formula	density (measured) [g/cm³]
As2S3 (P21/c, monoclinic)	3.43
SiO2 (amorphous, film, TEOS deposition at 700 C)	2.2
FeS2 (pyrite, natural, 298 K)	4.915
Al2CO (P63mc, wurtzite)	3.09